Laboratory data

composition & method & Young's modulus [GPa] \\
\hline
Zn (polycrystal, textured sheet rolled to 0.65 mm, along rolling direction) & experiment & 90.03 \\
MgF2 (film, evaporated film) & experiment & 117 \\
WC (approximate) & experiment & 700 \\
Ti (polycrystal, commercial-purity titanium, grades 1 and 2, 699.8 K) & experiment & 77.2 \\
NaCl (rock salt, approximate value) & experiment & 39 \\
Al2O3 (whisker, tensile modulus) & experiment & 427 \\
Cu (film, 885 nm thick, electroplated) & experiment & 136 \\
TiC (298 K) & experiment & 447 \\
W (Im-3m, bcc, 298 K) & experiment & 406 \\
Cu (commercial purity) & experiment & 115 \\
B4.3C (773 K) & experiment & 420 \\
Fe80B20 (amorphous, magnetically saturated, quenched ribbon, Allied Chemical sample, 298 K) & experiment & 169 \\
Sn (annealed, 293 K) & experiment & 50 \\
Si (Fd-3m, diamond, along [111]) & experiment & 181 \\
BeO (whisker) & experiment & 414 \\
Y & experiment & 66.2 \\
BeO (hexagonal) & experiment & 300 \\
BeO (packaging-grade ceramic) & experiment & 345 \\
Al2O3 (α, commercial continuous fibre, 125 um diameter, along fibre) & experiment & 460 \\
B4C (ceramic, commercial ceramic, density 2.45 g/cm3) & experiment & 440 \\
Mo2C & experiment & 530 \\
(ZrO2)0.97(Y2O3)0.03 (ceramic, tetragonal, coated starting powder) & experiment & 185 \\
Cu (wire, hard or soft, 298 K) & experiment & 117 \\
Au (polycrystal, annealed, commercial purity) & experiment & 79 \\